Reported measurements

compound & method & diffusion prefactor D0 [cm²/s] \\
\hline
Cu0.834Sn0.166 (β, for Sn, 813 to 1008 K) & experiment & 0.22 \\
Fe0.866Ni0.134 (γ, 0.03 wt% C, for Ni, 1373 to 1723 K) & experiment & 0.51 \\